Experiments find that Cu (298 K) has an elastic constant C12 of 121.6 GPa.